{"formula": "GaAs (F-43m, zincblende, density-of-states, band edge, recommended value, 0 K)", "source": "measured", "electron mass [m_e]": 0.067}
{"formula": "InP (deduced from shallow donor 1s-2p transition)", "source": "measured", "electron mass [m_e]": 0.085}
{"formula": "AlSb (X-point minimum, transverse)", "source": "measured", "electron mass [m_e]": 0.23}
{"formula": "ZnS (hexagonal (C6v))", "source": "measured", "electron mass [m_e]": 0.28}
{"formula": "InAs0.85P0.15 (polycrystal, n-type, 300 K)", "source": "measured", "electron mass [m_e]": 0.04}
{"formula": "GaP (cubic (Td), longitudinal)", "source": "measured", "electron mass [m_e]": 2.2}
{"formula": "GaP0.25As0.75 (5.7e+18 carriers per cm³, n-type, 300 K)", "source": "measured", "electron mass [m_e]": 0.15}
{"formula": "ZnO (6.6e+17 carriers per cm³, hexagonal, along c)", "source": "measured", "electron mass [m_e]": 0.23}